Laboratory data

Task: give the experimental result for Pb(Mg0.3333Nb0.6667)0.67Ti0.33O3 (along [001] poling axis, constant stress, multidomain, along [001], 298 K).
Answer: static permittivity 8200

Q: What static permittivity has been measured for Ba0.92K0.0584Bi0.0072Nb0.08Ti0.92O3 (ceramic)?
A: 2500.

Task: give the experimental result for (Sr0.8Ca0.2)3Ti2O7 (ceramic, at 2.5 GHz).
Answer: static permittivity 58

Q: What static permittivity has been measured for KBr (long-wave electrical value)?
A: 4.66.

Task: give the experimental result for Si (high purity, 298 K).
Answer: static permittivity 11.9

Task: give the experimental result for K2SO4 (at 60 MHz, 298 K).
Answer: static permittivity 5.9

Q: What static permittivity has been measured for LaSrGaO4 ((001) face, at 18 GHz)?
A: 21.8.

Q: What static permittivity has been measured for TiS2 (lattice plus electronic part, without free carriers, in the basal plane)?
A: 80.1.

Task: give the experimental result for Pb0.9Sr0.1(Zr0.53Ti0.47)O3 (ceramic, eps33 at constant stress, poled ceramic, 298 K).
Answer: static permittivity 1129

Q: What static permittivity has been measured for SrSO4 (celestite, at 400 MHz; brachy axis, along a)?
A: 7.7.

Task: give the experimental result for Sr(Li0.25Nb0.75)O3 (ceramic, cubic perovskite, at 9 GHz).
Answer: static permittivity 38.2

Task: give the experimental result for PbMoO4 (wulfenite, mineral, radio to microwave frequency, along c).
Answer: static permittivity 40